As measured, Zn (P63/mmc, hcp, monovacancy) is found to have a vacancy migration energy of 0.44 eV.

As measured, Ge (Fd-3m, diamond) is found to have a vacancy migration energy of 0.2 eV.

As measured, Si (one of three charge states, unassigned, for Si) is found to have a vacancy migration energy of 0.45 eV.

Au was studied experimentally, and its vacancy migration energy equals 0.82 eV.

RbCl (for Rb) was studied experimentally, and its vacancy migration energy equals 0.66 eV.

Au was studied experimentally, and its vacancy migration energy equals 0.83 eV.

PbF2 (Fm-3m, β, for F) was studied experimentally, and its vacancy migration energy equals 0.27 eV.

As measured, Al (approximate reviewed value, single vacancy) is found to have a vacancy migration energy of 0.6 eV.

As measured, Pt (Fm-3m, fcc, monovacancy) is found to have a vacancy migration energy of 1.4 eV.

As measured, AuCu3 (approximate value, from ordering kinetics at low temperatures) is found to have a vacancy migration energy of 0.9 eV.

As measured, NaCl (approximate experimental value, for Na) is found to have a vacancy migration energy of 0.8 eV.

As measured, Si (doubly negative vacancy (V2-), ground state) is found to have a vacancy migration energy of 0.18 eV.